The conduction band of In2Se3 (R3m) lies 1.35 eV above its valence band. TbMo6Se8 is metallic, so its energy gap is 0 eV.